Laboratory data

When Cd2La8(SiO4)6O2 (P63/m, apatite) is measured, the unit cell is a = 9.64 Å, c = 7.09 Å.